Laboratory data

Cu2Pb2(SeO3)(SeO4)(OH)4 (schmiederite) by measurement -> monoclinic angle β 101.97 °
Er2Rh3Ge5 (Lu2Co3Si5 type) by measurement -> monoclinic angle β 92.1 °
HBO2 (monoclinic β, P21/a setting) by measurement -> monoclinic angle β 93.253 °
S (fibrous chain sulfur, monoclinic) by measurement -> monoclinic angle β 113 °